Experimental results

composition	magnetic order (measured)
Sr2ZnReO6 (double perovskite, mixed I4/m and P21/n)	antiferromagnetic